Measured properties

| composition | defect level below the conduction band [eV], experimental |
|---|---|
| Si (acceptor, doubly negative charge state, for vacancy) | 0.11 |
| SiC (6H, acceptor, for V) | 0.66 |